By experiment, one obtains for SrTiO3 (perovskite) a band gap of 3.1 eV.

By experiment, one obtains for Al0.2Ga0.8Sb (film, at direct-indirect crossover, composition approximate) a band gap of 1.0 eV.

By experiment, one obtains for SiC (F-43m, 3C, indirect, exciton binding energy included, 4 K) a band gap of 2.4 eV.

Measurements on GaP (F-43m, zincblende, conduction band minimum at X, 300 K) yield a band gap of 2.3 eV.

By experiment, one obtains for AlN (direct, optical absorption, 298 K) a band gap of 6.2 eV.

By experiment, one obtains for GaN (298 K) a band gap of 3.4 eV.

Measurements on HfO2 (film, ALD film on S-passivated GaAs(100), XPS O 1s loss) yield a band gap of 4.7 eV.

By experiment, one obtains for KTaO3 (n-type) a band gap of 3.5 eV.